By experiment, one obtains for InP ((110) face, n-type, vacuum-cleaved surface, with Au, 300 K) a Schottky barrier for electrons of 0.52 eV.